Reported measurements

Ni0.914Si0.086 (furnace-cooled from 1273 K, 293 K) was studied experimentally, and its density equals 8.6 g/cm³.
WO3 (α, theoretical (X-ray) density) was studied experimentally, and its density equals 7.3 g/cm³.
As measured, ZrH2 (listed for the tritide) is found to have a density of 5.7 g/cm³.
Ga (orthorhombic, 293 K) was studied experimentally, and its density equals 5.9 g/cm³.
As measured, CaMgB6O11(H2O)11 (C2/c, inderborite) is found to have a density of 2 g/cm³.
As measured, O2 (solid, solid at triple point, 54.361 K) is found to have a density of 1.4 g/cm³.
SeF3NbF6 (R3, X-ray density) was studied experimentally, and its density equals 3.1 g/cm³.
As measured, CaWO4 (scheelite, printed as specific gravity of mineral) is found to have a density of 6.1 g/cm³.
As measured, Fe3C (cementite) is found to have a density of 7.8 g/cm³.
As measured, ZnTe (F-43m, sphalerite, X-ray density) is found to have a density of 5.7 g/cm³.
As measured, ZrSiO4 (zircon, high (non-metamict) type) is found to have a density of 4.7 g/cm³.
As measured, Ca4(Si2O6)(CO3)(OH)2 (P21/c, fukalite, X-ray density) is found to have a density of 2.8 g/cm³.
Fe3S4 (Fd-3m, greigite, calculated from unit cell) was studied experimentally, and its density equals 4.1 g/cm³.
Ce2(SO4)3(H2O)5 (monoclinic) was studied experimentally, and its density equals 3.2 g/cm³.
As measured, Al6Si2O13 (mullite) is found to have a density of 3 g/cm³.
Ta0.3996Mo0.6004 was studied experimentally, and its density equals 13 g/cm³.